| compound | monoclinic angle β [°], experimental |
|---|---|
| Na2Cr2O7(H2O)2 (monoclinic) | 95.1 |
| Ca(UO2)2(SiO3)2(OH)2(H2O)5 (beta-uranophane) | 91 |
| AgSbS2 (miargyrite) | 98.63 |
| IrSb2 (monoclinic) | 115 |
| GdCl3(H2O)6 (monoclinic, P2/n setting) | 93.65 |
| CaSO4(H2O)0.5 (bassanite) | 90.18 |
| AgSbS2 (α, monoclinic, low-temperature phase, below 380 C) | 98.48 |
| Rb2Zn(H2O)6(SeO4)2 | 105.19 |
| Ca2FeAl2(SiO4)(Si2O7)O(OH) (epidote) | 115.4 |
| Mn2Al12Si7O31(OH)6 (davreuxite) | 116 |
| Gd5Ge2Si1.54Sn0.46 (powder, Gd5Si2Ge2 type, monoclinic, monoclinic angle is gamma, P112_1/a setting, unique axis c, 298 K) | 92.72 |
| PrB9O13(OH)4(H2O) | 90.035 |
| NbP2 (NbAs2 type) | 119.1 |
| Pb7.00Fe2.33Sb12.44S28 (jamesonite, monoclinic solid solution) | 92.73 |
| AuAl (monoclinic) | 92.99 |
| SnBr4 (monoclinic) | 102.56 |
| Pd7Se2 (P21/a setting, revised cell) | 93.61 |
| NaFe(SO4)2(H2O)6 (amarillite) | 95.48 |
| NbPt3 (β, mP48) | 90.5 |
| MgAlPO5 (β, monoclinic, 823 K) | 91.12 |
| Sr3GaSb3 (monoclinic) | 110 |
| K2(UO2)2(V2O8) | 104.2 |
| Cs2ZnGe3S8 | 97.706 |
| NaAlBP2O7(OH)3 (monoclinic) | 117.26 |
| Ca5(AsO3OH)2(AsO4)2(H2O)9 (guerinite) | 90.6 |
| Mo8O23 (average structure) | 106.1 |
| Ag(VO)2(PO4)2 | 91.46 |
| Al4.33(Si3Al)O10(OH)8 (donbassite, 1a-2 polytype) | 97.83 |
| KAl3Si3O10(OH)2 (muscovite 2M1) | 95.7 |
| Na4B2O5 | 110.1 |
| CaSO4(H2O)2 (gypsum) | 127.41 |
| LiP (LiAs type) | 118.15 |